Values from experiment

In the laboratory, Pt (mean over temperature range, 291 to 373 K) shows a heat capacity of 26.5 J/(mol K).

According to lab measurements, CaF2 (fluorite, 298 K) has a heat capacity of 67.03 J/(mol K).